Values from experiment

Pt (film, at 2500 nm, indicative, varies with preparation) | lab-measured | extinction coefficient 7.9
Si (amorphous, at 436 nm) | lab-measured | extinction coefficient 1.7